Values from experiment

## LiIO3 (at 532 nm, along c, 293 K)
Measured results
refractive index: 1.75

## MgAl2(SO4)4(H2O)22 (P2/m, at 589 nm, pickeringite, least principal value)
Measured results
refractive index: 1.475

## LiF (at 589.3 nm, 294 K)
Measured results
refractive index: 1.3921

## NiSeO4(H2O)6 (at 589 nm, middle principal value)
Measured results
refractive index: 1.5353

## CaCuSi4O10 (at 589 nm, cuprorivaite, along c)
Measured results
refractive index: 1.591

## PbCO3 (Pnma, at 589 nm, cerussite, middle principal value, 298 K)
Measured results
refractive index: 2.076

## Ba0.39Sr0.61Nb2O6 (at 532.1 nm, in the basal plane)
Measured results
refractive index: 2.354

## Na2Ce(SO4)3(H2O)3 (at 589 nm, greatest principal value)
Measured results
refractive index: 1.698

## Fe2O3 (at 589 nm, hematite)
Measured results
refractive index: 3.042

## Na2Si4O9 (Pa-3, at 589 nm, ertixiite)
Measured results
refractive index: 1.502

## ZnSiAs2 (I-42d, at 10600 nm, chalcopyrite)
Measured results
refractive index: 3.19

## HPb4Cu4Si4O12(HCO3)4(OH)4Cl (I4/m, at 589 nm, ashburtonite, along c)
Measured results
refractive index: 1.8